Laboratory data

- LiMoO2AsO4 (Pna21, shortest of six Mo-O distances, for Mo-O): bond length (measured) 1.683 Å
- NH4Cl (rock-salt, distance between ammonium and halide ion centres, for NH4-Cl): bond length (measured) 3.27 Å
- CaMnSiO4 (olivine, shortest, M(1)-O(2), for Mn-O): bond length (measured) 2.166 Å
- FeCr2O4 (Fd-3m, chromite, octahedral site, for Cr-O): bond length (measured) 1.99 Å
- K8Nb7P7O39 (P-1, shortest at P5 site, average structure of modulated phase, for P-O, 293 K): bond length (measured) 1.506 Å
- Ca (for Ca-Ca): bond length (measured) 3.947 Å
- Pm2O3 (for Pm-O): bond length (measured) 2.36 Å
- Li2Ca2P6O18(H2O)8 (P-1, shortest of seven Ca-O distances, for Ca-O): bond length (measured) 2.298 Å
- NaPN2 (I-42d, chalcopyrite, for Na-N): bond length (measured) 2.41 Å
- NaK3(PO3F)2 (for P-O): bond length (measured) 1.495 Å
- N3P3Br6 (Pnma, N(2)-P(1), for N-P): bond length (measured) 1.565 Å
- CaPO3F(H2O)2 (P-1, for P-F): bond length (measured) 1.583 Å
- Bi2Te2S (tetradymite, to outer anion sheet, for Bi-Te): bond length (measured) 3.13 Å
- Ba2Zn3P10O30 (mean over all PO4 tetrahedra, for P-O): bond length (measured) 1.542 Å
- As2S3 (amorphous, for As-S): bond length (measured) 2.27 Å
- Y3Ga5O12 (Ia-3d, garnet, dodecahedral site, shorter of two distances, for Y-O): bond length (measured) 2.338 Å
- BiPd (α, for Pd-Pd): bond length (measured) 2.84 Å
- YBa2Cu4O8 (Cmmm, Y-124, Cu1-O4 bond, two equal, for Cu-O): bond length (measured) 1.943 Å
- CaCl2 (Pnnm, shorter of two Ca-Cl distances, for Ca-Cl): bond length (measured) 2.704 Å
- TiC (Fm-3m, NaCl type (B1), for Ti-C): bond length (measured) 2.163 Å
- ZnI2 (tetrahedral metal coordination, for Zn-I): bond length (measured) 2.645 Å
- MnP (Pnma, MnP type, for P-P): bond length (measured) 2.66 Å
- NaHSO4 (α, disordered-H tetrahedra, O with half H-donor function, for S-O): bond length (measured) 1.485 Å
- CaF2 (cubic, for Ca-F): bond length (measured) 2.366 Å